Q: What electron mobility has been measured for Ga0.451In0.549As (film, 2.9e+15 carriers per cm³, nominally undoped, n-type, epitaxial on InP, Hall, 77 K)?
A: 27000 cm²/(V s).

Q: What electron mobility has been measured for CdTe (F-43m, 1e+17 carriers per cm³, cubic, n-type, grown from Cd solution at 850 C, Hall, 293 K)?
A: 780 cm²/(V s).

Q: What electron mobility has been measured for SiC (P63mc, 6H, n-type, N-doped, annealed at 2300 C, 300 K)?
A: 330 cm²/(V s).

Q: What electron mobility has been measured for CdO (film, In-doped, MOCVD on glass at 410 C)?
A: 70 cm²/(V s).

Task: give the experimental result for InP (2.2e+16 carriers per cm³, n-type, 293 K).
Answer: electron mobility 3460 cm²/(V s)

Q: What electron mobility has been measured for Sn (Fd-3m, α)?
A: 1600 cm²/(V s).

Task: give the experimental result for ZnO (P63mc, film, 7.8e+19 carriers per cm³, wurtzite, polycrystalline film doped with 3 at.% F, hydrogen annealed, Hall).
Answer: electron mobility 14 cm²/(V s)

Q: What electron mobility has been measured for Cu2O?
A: 250 cm²/(V s).